Experimental results

| composition | static permittivity, measured |
|---|---|
| H2O (ice, at 40-80 Hz, 255 K) | 96.4 |
| FeO(OH) (goethite) | 11.7 |
| Ba4.2233Sm9.2511Ti17.8Al0.2O54 (ceramic, at microwave frequency) | 78 |
| ZnO (P63mc, wurtzite, constant stress, in the basal plane) | 8.5 |
| MgAl2O4 (Fd-3m, spinel, 298 K) | 8.3 |
| Pr2O3 (approximate value, crystalline) | 30 |
| Y2Ba0.7Sr0.3CuO5 (ceramic, at 10.7 GHz) | 12.9 |
| FeCO3 (siderite, at MHz frequencies) | 9.3 |
| SiO2 (quartz, at 1 kHz) | 4.6 |
| Ba3Mg0.7Co0.3Ta1.4Nb0.6O9 (complex perovskite, at microwave frequency) | 27 |
| K0.5Na0.5NbO3 (perovskite, approximate) | 230 |
| LiNa3CrO4(H2O)6 (at 1 kHz, 298 K) | 8 |
| Ba6Ta4TiO18 (ceramic, at microwave frequency) | 29.3 |
| Al2O3 (R-3c, sapphire, at 10 GHz, along c, 1073 K) | 13.5 |
| BaCoF4 (at 100 MHz, along c, 298 K) | 8 |
| Sr5Ti4O13 (ceramic, microwave frequency) | 100 |
| Ba2Ti9O20 (ceramic, at about 4 GHz) | 40 |
| Ba4Nd8.333YbTi18O54 (ceramic, at microwave frequency) | 78.4 |
| KAlSi3O8 (microcline, at 1 MHz) | 5.48 |
| K0.9Ba0.1Ga1.1Ge2.9O8 (C2/m, ceramic, at ~13 GHz) | 6.6 |
| SiO2 (amorphous, fused silica, at 3 GHz, 298 K) | 3.78 |
| GaAs (zincblende, clamped) | 13.2 |
| CaCO3 (calcite, directional average, 293 K) | 8.2 |
| NaCl (Fm-3m, halite, microwave or radio frequency) | 5.9 |
| SbSI (small AC field, along b, 298 K) | 25 |
| PbTe | 388 |
| (Ba0.7Sr0.3)0.995Nd0.005TiO3 (ceramic, tetragonal, at 1 kHz) | 2058 |
| BaTi4O9 (ceramic, 298 K) | 40 |
| MgTiO3 (ceramic, at 5 GHz) | 17 |
| Al2O3 (film) | 8.1 |
| NaClO3 | 5.9 |
| BaTiO3 (ceramic, poled, perpendicular to poling axis, constant stress (free)) | 1450 |